compound	static permittivity (experimental)
SnS2 (along c)	6.2
AlN (P63mc, wurtzite, clamped, along c)	9.2
BaMnF4 (at 100 MHz, along a, 298 K)	11
Pr2O3 (film, effective value from MOS capacitors, MBE-grown polycrystalline layer)	31
Mg2SiO4 (ceramic, forsterite, microwave frequency)	6.8
Ba2Sr2Sm2Ti6Ta4O29 (ceramic, microwave frequency)	114
CaMg(CO3)2 (dolomite, at about 100 MHz, in the basal plane)	7.8
Si3N4 (amorphous, film)	7.1
Ba3.75Nd9.5Ti18O54 (Pnma, ceramic, at 3 GHz, undoped, ceramic not corrected for porosity)	78
Ge (Fd-3m, diamond, approximate value)	16
Pb0.5Ca0.5ZrO3 (ceramic, at microwave frequency)	74
MgF2 (film, evaporated film, 298 K)	6.5
Ba2Sr2Sm2Ti7Ta3O28.5 (ceramic, at microwave frequency)	111
AgNO3 (300 K)	9
Ca(Y0.5Nb0.5)O3 (ceramic, perovskite, microwave frequency)	31
ZnSe (F-43m, sphalerite)	9.7
Al2O3 (sapphire, at 1 MHz, higher of two principal values)	12
U4O9 (at 9.4 GHz, low temperature)	70
Pb0.52Ca0.48Fe0.5333W0.0667Nb0.4O3 (ceramic, microwave)	107
Ca0.6Sm0.2667TiO3 (ceramic, at 5 GHz)	101
TiO2 (P42/mnm, rutile, 298 K)	110
GaAs (dc)	12
Al2O3 (ceramic, 99% alumina substrate, at 1 MHz)	9.9
NH4H2PO4 (at 10 MHz, along c, 298 K)	14